Laboratory data

composition & method & refractive index \\
\hline
CaMnMg2Fe2(PO4)4(OH)2(H2O)8 (at 589 nm, jahnsite, middle principal value) & experiment & 1.658 \\
Ge45Se55 (film, at 10000 nm) & experiment & 2.85 \\
NiSi2 (film, at 400 nm, polycrystalline film) & experiment & 2.153 \\
LiNbO3 (wavelength not stated with value; device operates near 1.5 um, along c) & experiment & 2.135 \\
Ca5(SiO4)2CO3 (P21/c, at 589 nm, paraspurrite, greatest principal value) & experiment & 1.677 \\
Al2SiO4F2 (at 589 nm, topaz, natural, blue and colorless, least principal value) & experiment & 1.61 \\
GaP (F-43m, zincblende, 300 K) & experiment & 3.452 \\
PbF2 (film, at 550 nm, approximate) & experiment & 1.75 \\
TeO2 (Pbca, at 589 nm, tellurite, middle principal value) & experiment & 2.18 \\
Ge2Sb2.5Te5 (amorphous, film, at 830 nm) & experiment & 4.9 \\
Ta2O5 (film, anodic oxide film) & experiment & 2.2 \\
CsTiOAsO4 (at 1320 nm, greatest principal value, 298 K) & experiment & 1.915 \\
RbBr (at 632.8 nm) & experiment & 1.55 \\
BaMn2FeOSi2O7(OH) (C2/m, at 589 nm, ericssonite, least principal value) & experiment & 1.807 \\
SiO2 (amorphous, at 589 nm, silica glass) & experiment & 1.459 \\
PbWO4 (at 589 nm, raspite, greatest principal value) & experiment & 2.3 \\